Experimental results

Task: give the experimental result for Cr (standard conditions).
Answer: linear thermal expansion coefficient 4.9 10⁻⁶/K

Q: What linear thermal expansion coefficient has been measured for SrMoO3 (mean coefficient, undoped)?
A: 7.98 10⁻⁶/K.

Q: What linear thermal expansion coefficient has been measured for Mg1.9Zn0.1Al4Si5O18 (hexagonal cordierite (indialite structure), along a, 298 to 1083 K)?
A: 2.21 10⁻⁶/K.

Task: give the experimental result for CrO2 (P42/mnm, rutile, along c, 298 K).
Answer: linear thermal expansion coefficient -15 10⁻⁶/K